Reported measurements

Be (polycrystal, extruded) was studied experimentally, and its heat capacity equals 16.78 J/(mol K). Ga (298 K) was studied experimentally, and its heat capacity equals 25.8 J/(mol K). Al2SiO5 (andalusite, 298.15 K) was studied experimentally, and its heat capacity equals 121.99 J/(mol K). AsS (β, 298.15 K) was studied experimentally, and its heat capacity equals 47 J/(mol K).